Ba2Co2Fe12O22 (Y-type hexagonal ferrite, 0 K) was studied experimentally, and its saturation moment per atom equals 0.258 μB.

Tm (near 0 K) was studied experimentally, and its saturation moment per atom equals 7.14 μB.

As measured, Dy3Fe27.4Cr1.6 (C2/m, powder, 298 K) is found to have a saturation moment per atom of 0.822 μB.

As measured, Fe4N (Pm-3m, γ', low temperature) is found to have a saturation moment per atom of 1.76 μB.

Sr2FeMoO6 (film, grown at 960 C in mixed O2 and Ar) was studied experimentally, and its saturation moment per atom equals 0.4 μB.

As measured, Er (near 0 K) is found to have a saturation moment per atom of 9.1 μB.

Fe0.919Os0.081 (0 K) was studied experimentally, and its saturation moment per atom equals 1.97 μB.

As measured, SmFe10SiC0.5 (I41/amd, powder, BaCd11 type, 300 K) is found to have a saturation moment per atom of 0.888 μB.